Reported measurements

Si (donor, probably interstitial, for W) | experimental | defect level above the valence band 0.4 eV
GaAs (double donor, (+/++) transition, for As antisite (EL2)) | experimental | defect level above the valence band 0.54 eV
GaAs (acceptor, Cu-related, site assignment uncertain, for Cu) | experimental | defect level above the valence band 0.45 eV
Si (acceptor, substitutional, ion-implanted into n-Si, annealed 450 C, for B) | experimental | defect level above the valence band 0.065 eV
Si (single donor, approximate value, for interstitial boron-substitutional carbon pair (BiCs)) | experimental | defect level above the valence band 0.29 eV
ZnS (single acceptor (0/-), for Ni) | experimental | defect level above the valence band 2.48 eV
GaAs (double acceptor, second ionization level, for Cu) | experimental | defect level above the valence band 0.47 eV
Si (irradiated, boron-doped, for Bi-Bs pair) | experimental | defect level above the valence band 0.3 eV
Si ((+/0) transition, after 20 MeV Br ion then 110 keV electron irradiation, for divacancy) | experimental | defect level above the valence band 0.23 eV
Si (donor, activation energy, B-doped Si, for CrB pair) | experimental | defect level above the valence band 0.28 eV
Si (for vacancy-Al complex (E center)) | experimental | defect level above the valence band 0.27 eV
Si (charge transition (0/+), for vacancy) | experimental | defect level above the valence band 0.05 eV
GaN (deep level, semi-insulating Mn-doped ammonothermal crystal, for Mn) | experimental | defect level above the valence band 1.5 eV
Ge (acceptor, for Pt) | experimental | defect level above the valence band 0.04 eV
Si (p-type, B-doped Czochralski, after rapid thermal processing, for interstitial Cr-B pair) | experimental | defect level above the valence band 0.28 eV
CdTe (simple isolated vacancy, anneals out above 77 K, for Te vacancy) | experimental | defect level above the valence band 0.46 eV
Si (hole trap, thermal emission activation energy, B-doped, laser-annealed, for Fe-B pair) | experimental | defect level above the valence band 0.1 eV
Si (for interstitial Cu-substitutional B pair) | experimental | defect level above the valence band 0.22 eV
GaAs (copper-related level, thermal activation energy, for Cu) | experimental | defect level above the valence band 0.156 eV
Ge (acceptor, substitutional, -/2- transition, for Cu) | experimental | defect level above the valence band 0.322 eV
GaAs (acceptor, substitutional, for Mn) | experimental | defect level above the valence band 0.098 eV
Si (quenched, float zone, for Pt) | experimental | defect level above the valence band 0.22 eV
GaAs (acceptor, for Fe, 0 K) | experimental | defect level above the valence band 0.5 eV
SiC (P63mc, 6H, acceptor, first of two levels, thermal ionisation energy, for Be) | experimental | defect level above the valence band 0.4 eV
Si (substitutional, acceptor, 0/- transition, thermal activation energy, for Cu) | experimental | defect level above the valence band 0.478 eV
CdTe (after neutron or electron irradiation, for complex including Cd vacancy) | experimental | defect level above the valence band 0.17 eV
GaN (acceptor, third of four Zn-related levels, for Zn) | experimental | defect level above the valence band 1.02 eV
GaP (double acceptor (2-/-), substitutional on cation site, for Cr) | experimental | defect level above the valence band 1.85 eV
GaAs (acceptor (-/0), muonium at T site, for Mu) | experimental | defect level above the valence band 0.54 eV
Si (acceptor, ground state, for In) | experimental | defect level above the valence band 0.155 eV
Si (for trivacancy-oxygen complex) | experimental | defect level above the valence band 0.4 eV
GaP (deep donor, V4+/V3+, p-type, for V) | experimental | defect level above the valence band 0.2 eV